[measured] Be (P63/mmc, hcp): Young's modulus = 310 GPa